compound	band gap (lab-measured) [eV]
GaSb	0.8
InN (P63mc, wurtzite, direct, 300 K)	0.7
Si (approximate, printed as almost 1.17, 77 K)	1.2
In2Te3 (zinc blende)	1.1
ZnS (P63mc, wurtzite, direct, 300 K)	3.9
GaN	3.4
CuCl (γ)	3.4
CdSiAs2 (I-42d, chalcopyrite, direct, topmost valence band to conduction band at k=0)	1.6
Gd2O3	5.2
GaN (film, cubic, on MgO substrate, optical transmission and/or reflection, 300 K)	3.2
Cu2FeSnS4 (I-42m, film, stannite, polycrystalline, sprayed and sulfurized)	1.4
Hg0.8Cd0.2Te (77 K)	0.1
Si (indirect, bulk)	1.1
FeSb2 (approximate)	0.028
SnO2 (298 K)	3.5
V5O9	0.2
Se (thermal band gap, 300 K)	1.8
Si0.8N0.2 (amorphous, film, plasma-deposited from SiH4 and NH3)	2.1
ZnSe (0 K)	2.8
Hg2Cl2	3.5
InP (low temperature, near 0 K)	1.4
GaP (F-43m, zincblende, indirect, X minimum, 4 K)	2.3
HfSe2 (P-3m1, CdI2 type, indirect, optical absorption)	1.1
C (Fd-3m, diamond, 300 K)	5.3
Mg2Sn (Fm-3m, antifluorite, 0 K)	0.3
YbB12 (indirect, onset of optical conductivity, Kondo semiconductor, infrared reflectance, 8 K)	0.015
NiCl2 (charge-transfer gap)	4.7
CaS (face-centred cubic)	4.4
Pb4V6O16(SeO3)3(H2O) (monoclinic)	2.5
BeO (P63mc, wurtzite)	10.6
GaN (cubic, 300 K)	3.2
Ga4B2O9 (powder, hydrothermal synthesis)	4.5